Laboratory data

Experiment gives Sr3WO6 (powder, double perovskite, 1s, lattice oxygen, doped with 0.5% Mn4+, for O) a core-level binding energy of 527.8 eV.
Experiment gives KI (3d5/2, for I) a core-level binding energy of 619.3 eV.
Experiments find that Cu2ZnSnS4 (2p1/2, for Cu) has a core-level binding energy of 952.3 eV.
Experiments find that In2O3 (O 1s, charge referenced to adventitious C 1s at 284.6 eV, for O) has a core-level binding energy of 530.1 eV.
Experiment gives Ra (6s, for Ra) a core-level binding energy of 44 eV.
Experiments find that Bi2S3 (polycrystal, 2p3/2, matrix of sample with 0.25 wt% FeCoNi added, Cl-doped, for S) has a core-level binding energy of 160.8 eV.
Experiment gives Zr (4s, for Zr) a core-level binding energy of 50.6 eV.
Experiments find that Ba (3d5/2, for Ba) has a core-level binding energy of 779.1 eV.